Reported measurements

[experimental] Mn4N (ε, N site, parallel to magnetisation, for N, 70 K): hyperfine field = 41 kOe
[experimental] Fe3B7O13Br (trigonal boracite, site C, for Fe, 17.5 K): hyperfine field = 22 kOe